Table 4. Band gap of some solids
Material	E_g (eV)
palladium phosphide sulfide	1.4
CdYb2S4	2.5
K2Sn2S8	2.16
cerium monosulfide	0
CuLa3GeS7	2.57
NaInSnS4	2.4
AgPbSbS3	1.5
FePS	0.25
ruthenium disulfide	1.3
K2Hg3Ge2S8	2.7